Measured properties

compound, source, unit cell
"Al2(WO4)3 (powder, orthorhombic Sc2(WO4)3 type, 298 K)", experimental, "a = 9.134 Å, b = 12.575 Å, c = 9.05 Å"
"ZrC (Fm-3m, NaCl type, 296 K)", experimental, a = 4.683 Å
CsVO3 (NH4VO3 type), experimental, "a = 5.385 Å, b = 12.2 Å, c = 5.788 Å"
"As4S (duranusite, orthorhombic)", experimental, "a = 3.576 Å, b = 6.759 Å, c = 10.074 Å"
Na4(UO2)(CO3)3 (čejkaite), experimental, "a = 9.292 Å, b = 16.099 Å, c = 6.444 Å"
"Na2SO4 (orthorhombic Pnna, high-temperature phase, stable 185 to 241 C)", experimental, "a = 5.59 Å, b = 8.93 Å, c = 6.98 Å"
"Ti2Ag (I4/mmm, MoSi2 type (C11b))", experimental, c = 11.82 Å
Nb2O5 (P), experimental, "a = 3.896 Å, c = 25.43 Å"